compound & method & melting point [K] \\
\hline
Nb (marked uncertain) & experiment & 2740 \\